Values from experiment

- Eu8Ga16Ge30: magnetic order (measured) ferromagnetic
- (FeCl)LaNb2O7: magnetic order (measured) antiferromagnetic
- GdCrO3 (Cr sublattice, with weak ferromagnetism): magnetic order (measured) antiferromagnetic
- Mn2SiO4 (Pnma, olivine): magnetic order (measured) antiferromagnetic
- Ba0.67CuO2: magnetic order (measured) antiferromagnetic
- Yb2V2O7 (Fd-3m, pyrochlore): magnetic order (measured) ferromagnetic
- Fe7Si8O22(OH)2 (grunerite): magnetic order (measured) antiferromagnetic
- PrRu2P2: magnetic order (measured) antiferromagnetic